Reported measurements

By experiment, one obtains for TlI (yellow) a density of 7.1 g/cm³.
By experiment, one obtains for LiNbO3 (congruent composition, Li/Nb = 0.940, 298 K) a density of 4.648 g/cm³.
Measurements on UPb (body-centered tetragonal, calculated from the unit cell) yield a density of 13.7 g/cm³.
Measurements on SiO2 (cristobalite, approximate, theoretical density) yield a density of 2.3 g/cm³.